Measured properties

Task: give the experimental result for Na (1s, relative to Fermi level, for Na).
Answer: core-level binding energy 1070.8 eV

Task: give the experimental result for CuGaS2 (I-42d, 3d3/2, relative to valence band maximum, for Ga, 300 K).
Answer: core-level binding energy 19.3 eV

Task: give the experimental result for FeS2 (Pa-3, pyrite, S 2p3/2, referenced to Au 4f7/2 at 84.0 eV, for S).
Answer: core-level binding energy 162.4 eV

Task: give the experimental result for Y0.90Ca0.10MnO3 (2p3/2, C 1s at 284.8 eV, for Mn).
Answer: core-level binding energy 641.8 eV

Task: give the experimental result for Fe2O3 (Fe 2p3/2, for Fe).
Answer: core-level binding energy 710.9 eV

Q: What core-level binding energy has been measured for GaAs (3d, for As)?
A: 41 eV.

Q: What core-level binding energy has been measured for BN (N 1s, for N)?
A: 397.8 eV.

Q: What core-level binding energy has been measured for Mo2C (3d3/2, for Mo)?
A: 231.1 eV.

Q: What core-level binding energy has been measured for Ti (M2,3, for Ti)?
A: 34 eV.

Q: What core-level binding energy has been measured for Na2SeO3 (3s, for Se)?
A: 234 eV.

Task: give the experimental result for NiSO4(H2O)6 (2p3/2 main peak, for Ni).
Answer: core-level binding energy 856.5 eV

Q: What core-level binding energy has been measured for Pr (3p1/2 (M2), relative to Fermi level, for Pr)?
A: 1342 eV.

Q: What core-level binding energy has been measured for Al2O3 (film, 2p, oxide layer on Al, for Al)?
A: 75.5 eV.

Q: What core-level binding energy has been measured for Te (4p3/2, for Te)?
A: 103.3 eV.

Task: give the experimental result for NiF2(H2O)4 (2p3/2, C 1s = 285.0 eV reference, for Ni).
Answer: core-level binding energy 857.7 eV

Q: What core-level binding energy has been measured for LiNi0.4Mn0.4Co0.2O2 (R-3m, powder, alpha-NaFeO2 type, 2p1/2, referenced to C 1s at 284.8 eV, for Ni)?
A: 872.6 eV.

Task: give the experimental result for Ho2O3 (4d5/2, for Ho).
Answer: core-level binding energy 164.4 eV

Task: give the experimental result for Ir (O2, for Ir).
Answer: core-level binding energy 63 eV

Q: What core-level binding energy has been measured for P2O5 (O 1s, for O)?
A: 533.5 eV.

Task: give the experimental result for LiOH (O 1s, for O).
Answer: core-level binding energy 531.5 eV

Task: give the experimental result for Mo0.8Re0.2S2 (4f7/2, Re-Re dimer, for Re).
Answer: core-level binding energy 41.4 eV

Q: What core-level binding energy has been measured for Mg3V2O8 (powder, V 2p3/2, V5+ component, for V)?
A: 517.3 eV.

Q: What core-level binding energy has been measured for AgO (3d5/2, for Ag)?
A: 367.6 eV.

Task: give the experimental result for Re (4f7/2, for Re).
Answer: core-level binding energy 40.3 eV